By experiment, one obtains for NdFe2Ge2 (for Nd) an ordered moment of 3.4 μB.